Laboratory data

composition	linear thermal expansion coefficient (experimental) [10⁻⁶/K]
SiC (293 to 1773 K)	5
Si (20 K)	-0.0025
V (approximate value, 298 K)	8
Bi1.8Sm0.2Ru2O7 (Fd-3m, powder, pyrochlore, 300 to 1100 K)	12
Be (commercial substrate grade)	11.5
Ni (fcc, 294 K)	13.7
AlN (ceramic, 200 W/m/K grade substrate, 293 to 573 K)	4.6
Si3N4 (ceramic, hot isostatically pressed, dense)	3.4
HfO2 (monoclinic, along b, 293 to 1073 K)	1.2
InN (along c, 560 K)	3.7
SrCl2 (smoothed values, cast specimen, 500 K)	28.4
Pu (Fm-3m, δ, fcc, phase stable 315 to 457 C)	-8.6